{"formula": "MnCO3 (precipitated, 298 K)", "source": "measured", "formation enthalpy [kcal/mol]": -212}
{"formula": "TiO2 (P42/mnm, rutile, 298 K)", "source": "measured", "formation enthalpy [kcal/mol]": -219}
{"formula": "VCl3 (298 K)", "source": "measured", "formation enthalpy [kcal/mol]": -143}
{"formula": "Mg2OCl2", "source": "measured", "formation enthalpy [kcal/mol]": -312.6}
{"formula": "Cr2N", "source": "measured", "formation enthalpy [kcal/mol]": -31}
{"formula": "Mg(ClO4)2(H2O)4", "source": "measured", "formation enthalpy [kcal/mol]": -438.6}
{"formula": "Cu2O (298 K)", "source": "measured", "formation enthalpy [kcal/mol]": -40.7}
{"formula": "SnO2 (298 K)", "source": "measured", "formation enthalpy [kcal/mol]": -138}